Laboratory data

InN (wurtzite, 300 K) by measurement -> refractive index 2.5
GaSb (F-43m, at 1700 nm, zinc blende, close to bandgap wavelength) by measurement -> refractive index 4
ZnS (infrared) by measurement -> refractive index 2.19
TeO2 (at 632.8 nm, tetragonal, in the basal plane) by measurement -> refractive index 2.258
AgCl (at 589 nm, chlorargyrite) by measurement -> refractive index 2.062
Sb2O3 (at 589 nm, valentinite, anisotropic crystal) by measurement -> refractive index 2.35
LaF3 (film, at 9000 nm) by measurement -> refractive index 1.52
Ca(UO2)2(AsO4)2(H2O)8 (P4/nmm, at 589 nm, meta-uranospinite, biaxial sample, middle principal value) by measurement -> refractive index 1.619
CaAl2O4 (P21/c, at 589 nm, monoclinic, greatest principal value) by measurement -> refractive index 1.661
KCl (at 589 nm, sylvite, mineral) by measurement -> refractive index 1.49
MgZnF4 (at 589 nm, in the basal plane) by measurement -> refractive index 1.4
GeAs4Se5 (amorphous, film, at 1240 nm, annealed at 180 C then light-exposed) by measurement -> refractive index 2.696
TlCr(SO4)2(H2O)12 (at 589 nm, alum, 282 to 298 K) by measurement -> refractive index 1.5228
Rb2Co(SO4)2(H2O)6 (monoclinic, greatest principal value) by measurement -> refractive index 1.501
Si (zero-frequency limit, electronic part only, 298 K) by measurement -> refractive index 3.42
SrCaB14O20(OH)6(H2O)5 (P21/c, at 589 nm, strontioginorite, middle principal value) by measurement -> refractive index 1.524
Na (at 589.3 nm, 298 K) by measurement -> refractive index 0.044
Zn2SiO4 (at 589 nm, γ, middle principal value) by measurement -> refractive index 1.7
LiNbO3 (at 1152.3 nm, congruently melting composition, along c, 293 K) by measurement -> refractive index 2.1515
Al2O3 (α, ruby, 0.05% Cr-doped, along c, 298 K) by measurement -> refractive index 1.755
CaAl4Si2O10(OH)2 (at 589 nm, margarite, greatest principal value) by measurement -> refractive index 1.65
K2SeO4 (at 656 nm, orthorhombic, middle principal value) by measurement -> refractive index 1.5373
K2Fe(SO4)2(H2O)4 (at 589 nm, least principal value) by measurement -> refractive index 1.497
Na2SO4(H2O)10 (at 589 nm, Glauber's salt) by measurement -> refractive index 1.394
SrF2 (at 157.6 nm, 293 K) by measurement -> refractive index 1.576
BaAl2(OH)4(CO3)2(H2O)3 (at 589 nm, greatest principal value) by measurement -> refractive index 1.595
Pb3O4 (at 671 nm) by measurement -> refractive index 2.42
MgAl2O4 (Fd-3m, at 589 nm, spinel, gemstone) by measurement -> refractive index 1.71
Pb31Cu24Cl62(OH)48 (I4/mmm, at 589 nm, pseudoboleite, in the basal plane) by measurement -> refractive index 2.03
Au (at 546 nm) by measurement -> refractive index 0.4
CaTiO3 (at 589 nm, perovskite, mineral, mean index) by measurement -> refractive index 2.34
Na2HAsO4(H2O)7 (at 671 nm, Li light, greatest principal value) by measurement -> refractive index 1.4746